[lab-measured] ZnO (undoped, pressurized melt grown, ND-NA 9e16 cm-3, Hall): electron mobility = 200 cm²/(V s)
[lab-measured] ZnO (Hall, 300 K): electron mobility = 133 cm²/(V s)